Reported measurements

compound	refractive index (measured)
CaCO3 (at 397 nm, aragonite, least principal value)	1.5423
SiC (P63mc, at 650.9 nm, 2H, in the basal plane)	2.6173
Ge (Fd-3m, at 2000 nm, diamond)	4.125
RbBr (cubic)	1.5539